Reported measurements

- Au0.854Cu0.146 (interdiffusion, for Cu, 659 to 827 K): diffusion prefactor D0 (measured) 0.0299 cm²/s
- Ge (electronically intrinsic, for Ga, 848 to 1183 K): diffusion prefactor D0 (measured) 80 cm²/s
- Nb (for Nb): diffusion prefactor D0 (measured) 1 cm²/s
- Fe (α, 0-0.9 at.% C, for C, 293 to 1073 K): diffusion prefactor D0 (measured) 0.025 cm²/s
- Cu (fcc, monovacancy term of two-exponential fit, for Cu): diffusion prefactor D0 (measured) 0.16 cm²/s
- Fe (polycrystal, δ, for Fe): diffusion prefactor D0 (measured) 6.8 cm²/s
- Zr (Im-3m, β, for C, 1143 to 1523 K): diffusion prefactor D0 (measured) 0.089 cm²/s
- Co (chemical diffusion, 0-10 at% Mo, for Mo, 1273 to 1573 K): diffusion prefactor D0 (measured) 0.231 cm²/s